The conduction band of Cs2ZnGe3S8 lies 3.32 eV above its valence band.

For CsZnGdTe3, the gap is 2.12 eV.

Cs2SnS14 exhibits a gap of 2.44 eV.

Caesium bismuthide is a semiconductor whose gap is 0.5 eV.